Experimental results

In the laboratory, Gd2O3 (B, 298 K) shows a formation enthalpy of -1830 kJ/mol.
According to lab measurements, BiBr3 (298 K) has a formation enthalpy of -276 kJ/mol.
According to lab measurements, ZrN (298 K) has a formation enthalpy of -368 kJ/mol.
In the laboratory, WSi2 shows a formation enthalpy of -93 kJ/mol.
According to lab measurements, BaI2 (Pnma, PbCl2 type) has a formation enthalpy of -605 kJ/mol.
In the laboratory, B10H14 (crystalline, 298 K) shows a formation enthalpy of -45 kJ/mol.
In the laboratory, Nb2O5 (298 K) shows a formation enthalpy of -1900 kJ/mol.
In the laboratory, BaUO4 (298 K) shows a formation enthalpy of -1990 kJ/mol.
In the laboratory, Na0.679WO3 shows a formation enthalpy of -1010 kJ/mol.
According to lab measurements, PtBr4 has a formation enthalpy of -167 kJ/mol.
In the laboratory, ZrPt3 (298 K) shows a formation enthalpy of -552 kJ/mol.
According to lab measurements, LiCl (cubic, 298 K) has a formation enthalpy of -409 kJ/mol.
In the laboratory, Ni5Sb2 shows a formation enthalpy of -152 kJ/mol.
According to lab measurements, PbTe has a formation enthalpy of -70 kJ/mol.
In the laboratory, AuCl (298 K) shows a formation enthalpy of -35 kJ/mol.
According to lab measurements, CaB2O4 (298 K) has a formation enthalpy of -2020 kJ/mol.
In the laboratory, Cu2S (chalcocite, 298.15 K) shows a formation enthalpy of -80 kJ/mol.
According to lab measurements, Nd2(SeO4)3(H2O)5 (powder, 298.15 K) has a formation enthalpy of -4510 kJ/mol.
According to lab measurements, Be(OH)2 (298 K) has a formation enthalpy of -903 kJ/mol.
According to lab measurements, CaAl2Si2O8 (anorthite, 298.15 K) has a formation enthalpy of -4240 kJ/mol.
In the laboratory, TiO2 (298 K) shows a formation enthalpy of -944 kJ/mol.
According to lab measurements, Cu2S (298 K) has a formation enthalpy of -79 kJ/mol.
In the laboratory, PbO2 (298 K) shows a formation enthalpy of -274 kJ/mol.
In the laboratory, Li3PO4 (lithiophosphatite, 298 K) shows a formation enthalpy of -2090 kJ/mol.